Laboratory data

When Na (Im-3m, bcc, 293 to 373 K) is measured, the linear thermal expansion coefficient is 71 10⁻⁶/K.
Researchers measured YAl3(BO3)4 (R32, along a) and found that its linear thermal expansion coefficient is 3.9 10⁻⁶/K.